Experimental results

formula & method & extinction coefficient \\
\hline
Ge2Sb2Te5 (film, at 780 nm, crystalline, 298 K) & experiment & 3.5 \\
Sn (film, at 1500 nm, 293 K) & experiment & 8.67 \\
Cu (film, at 600 nm, thick annealed film) & experiment & 3.65 \\
ZnS (at 193 nm, cubic, 298 K) & experiment & 1.6 \\
Au (film, at 650 nm, evaporated mirror coating) & experiment & 3.374 \\
FeAl2 (at 515 nm) & experiment & 2.35 \\
Rh (at 1550 nm) & experiment & 10.3 \\
Al (film, at 635.8 nm, evaporated in ultrahigh vacuum, unoxidized, 298 K) & experiment & 7.37 \\
Au (at 488 nm) & experiment & 1.82 \\
Si3N4 (amorphous, film, at 193 nm) & experiment & 0.18 \\
PbTe (film, at 2500 nm, indicative, varies with preparation) & experiment & 0.22 \\
AgSbTe2 (amorphous, film, at 650 nm) & experiment & 2.8 \\